Task: give the experimental result for In (ITS-90 freezing point at 1 atm).
Answer: melting point 429.75 K